Task: give the experimental result for SmNiGe3.
Answer: unit cell a = 21.657 Å, b = 4.102 Å, c = 4.092 Å

Q: What unit cell has been measured for PdSb (P63/mmc, sudburyite)?
A: a = 4.083 Å, c = 5.602 Å.

Task: give the experimental result for MoF3 (R-3c, VF3 type).
Answer: unit cell a = 5.208 Å, c = 14.409 Å

Q: What unit cell has been measured for Ba(UO2)2(PO4)2(H2O)6 (P4/nmm, meta-uranocircite II, tetragonal)?
A: a = 6.94 Å, c = 16.83 Å.

Q: What unit cell has been measured for SrO (Fm-3m, rock-salt)?
A: a = 5.154 Å.

Task: give the experimental result for Cu2CdSiTe4 (I-42m, stannite, 300 K).
Answer: unit cell a = 6.11 Å, c = 11.811 Å

Task: give the experimental result for Cu20Sn6 (ζ, hP26).
Answer: unit cell a = 7.33 Å

Task: give the experimental result for AgLa3GeS7 (hexagonal, along c).
Answer: unit cell c = 5.85 Å

Q: What unit cell has been measured for MgBr2 (P-3m1, hexagonal)?
A: a = 3.822 Å, c = 6.269 Å.

Q: What unit cell has been measured for Al4(PO4)3(OH)3 (trolleite, monoclinic)?
A: a = 18.894 Å.

Task: give the experimental result for Cu4Mo6S8.
Answer: unit cell a = 9.77 Å, c = 10.25 Å

Q: What unit cell has been measured for Na6Au2O6 (P42/mnm)?
A: a = 9.465 Å, c = 4.506 Å.

Q: What unit cell has been measured for Bi4Ti2.90Mn0.10O11.7 (layered perovskite, B2cb setting, 298 K)?
A: a = 5.406 Å, b = 5.418 Å, c = 32.791 Å.

Q: What unit cell has been measured for B26P (rhombohedral)?
A: a = 5.84 Å, c = 11.75 Å.

Q: What unit cell has been measured for La1.5Ca0.5Co0.97Fe0.03O4 (nominal composition, excess oxygen)?
A: c = 12.336 Å.

Task: give the experimental result for AgInTe2 (disordered NaCl, high-pressure phase, metastable at 1 bar, 300 K).
Answer: unit cell a = 6.02 Å

Task: give the experimental result for MoBe12 (I4/mmm, ThMn12 type).
Answer: unit cell a = 7.286 Å

Q: What unit cell has been measured for Ti (α)?
A: a = 2.959 Å, c = 4.689 Å.

Task: give the experimental result for Gd2Co7.
Answer: unit cell a = 5.017 Å, c = 36.309 Å

Task: give the experimental result for KMnCl3 (P4mm, tetragonal perovskite, pseudocubic doubled perovskite cell, Z = 8, 298 K).
Answer: unit cell a = 10.024 Å, c = 9.972 Å

Task: give the experimental result for YbCl3 (monoclinic).
Answer: unit cell a = 6.72 Å, b = 11.65 Å, c = 6.38 Å

Task: give the experimental result for NiFe1.50Al0.50O4 (annealed).
Answer: unit cell a = 8.271 Å

Q: What unit cell has been measured for W0.12Re0.88 (P63/mmc, A3 (hcp))?
A: a = 2.76 Å, c = 4.48 Å.

Q: What unit cell has been measured for Cu3Sb (Fm-3m, D0_3, high-temperature phase, above 400 C)?
A: a = 6 Å.

Q: What unit cell has been measured for GaNi3 (Pm-3m, ordered Cu3Au type)?
A: a = 3.582 Å.

Task: give the experimental result for FePt (P4/mmm, L1_0, face-centred tetragonal cell).
Answer: unit cell a = 3.86 Å

Q: What unit cell has been measured for CoTi (Pm-3m, CsCl type)?
A: a = 2.986 Å.

Q: What unit cell has been measured for Rb2TcF6 (P-3m1, K2GeF6 type)?
A: a = 5.986 Å, c = 4.798 Å.

Q: What unit cell has been measured for C70 (hcp, 383 K)?
A: a = 10.54 Å, c = 17.07 Å.

Q: What unit cell has been measured for Fe3P (I-4, D0_e)?
A: a = 9.11 Å, c = 4.458 Å.

Task: give the experimental result for Ge0.2Na0.8Sb0.8Te1.8 (cubic, quenched, metastable).
Answer: unit cell a = 6.282 Å

Task: give the experimental result for K2SnCl6 (Fm-3m, K2PtCl6 type).
Answer: unit cell a = 9.98 Å